When C3N4 (powder, graphitic, N 1s, N-(C)3 nitrogen, for N) is measured, the core-level binding energy is 399.7 eV. Researchers measured Pt (4f7/2, for Pt) and found that its core-level binding energy is 71 eV. When Pd (3s, for Pd) is measured, the core-level binding energy is 671.6 eV. Researchers measured PdO (Pd 3d5/2, for Pd) and found that its core-level binding energy is 337.6 eV. When SiO2 (O 1s, referenced to C 1s = 284.4 eV, for O) is measured, the core-level binding energy is 532.65 eV. When CuS (2p3/2, higher-energy of two S environments, for S) is measured, the core-level binding energy is 161.97 eV. Researchers measured CuSbS2 (chalcostibite, 2p3/2, first S site doublet (S1), sample without thermal treatment, after surface cleaning, for S) and found that its core-level binding energy is 161.17 eV. Researchers measured TiO2 (2p3/2, surface oxide on TiN and TiB2, C 1s at 284.6 eV, for Ti) and found that its core-level binding energy is 458.6 eV.